composition, source, diffusion prefactor D0 [cm²/s]
Pd0.7Ag0.3 (for H), measured, 0.0023